composition	unit cell (experimental)
Zr (Im-3m, bcc (W type), phase stable above 863 C)	a = 3.609 Å
SrBe0.75Si1.25 (P6/mmm, AlB2 type)	a = 4.03 Å, c = 4.68 Å
K3Fe(CN)6 (monoclinic)	a = 13.471 Å, b = 10.417 Å, c = 8.402 Å
LuNiAl4 (YNiAl4 type)	a = 4.023 Å, b = 14.97 Å, c = 6.63 Å
Co1.002Cr1.998O4 (Fd-3m, spinel)	a = 8.33 Å
Pu (β, monoclinic, 463 K)	a = 9.284 Å, b = 10.463 Å, c = 7.859 Å
Na5Ca2Al(PO4)4 (monoclinic)	a = 11.071 Å, b = 13.951 Å, c = 10.511 Å
CaNdAlO4 (tetragonal)	a = 3.69 Å, c = 12.15 Å
Na2MoO4 (Mod. 1, orthorhombic)	a = 10.892 Å, b = 17.322 Å, c = 7.176 Å
KAlSi2O6 (high leucite, high-temperature form)	a = 13.4 Å
NbS2 (hexagonal)	a = 3.31 Å, c = 11.89 Å
Pb8BiNa(PO4)6F2 (P63/m, apatite)	a = 9.732 Å, c = 7.246 Å
CuInGeSe4 (tetragonal)	c = 11.116 Å
Nd2Zr3(MoO4)9	a = 9.804 Å, c = 58.467 Å
PuAl4 (UAl4 type)	a = 4.42 Å
Co21V2B6 (Fm-3m, Cr23C6 type (tau))	a = 10.486 Å